{"formula": "(NH4)2Pb(SO4)2 (rhombohedral)", "source": "experimental", "unit cell": "c = 21.847 Å"}
{"formula": "Tl2GeS3 (triclinic)", "source": "experimental", "unit cell": "c = 8.55 Å"}
{"formula": "BeTa2 (I4/mcm, CuAl2 type)", "source": "experimental", "unit cell": "a = 5.99 Å, c = 4.85 Å"}
{"formula": "Nb2GaC", "source": "experimental", "unit cell": "a = 3.13 Å, c = 13.56 Å"}
{"formula": "MnP4O11 (monoclinic P21/c polymorph)", "source": "experimental", "unit cell": "a = 5.452 Å, b = 22.407 Å, c = 7.501 Å"}
{"formula": "Fe(OH)2 (P-3m1, brucite type)", "source": "experimental", "unit cell": "a = 3.258 Å, c = 4.605 Å"}
{"formula": "DyCo0.6Ni0.4 (I41/amd, MoB type)", "source": "experimental", "unit cell": "a = 3.905 Å, c = 20.84 Å"}
{"formula": "Ca4NaAl3Si5O19", "source": "experimental", "unit cell": "a = 12.46 Å, c = 15.6 Å"}